BaTi2O5 (along a, 900 K) was studied experimentally, and its linear thermal expansion coefficient equals 5.1 10⁻⁶/K.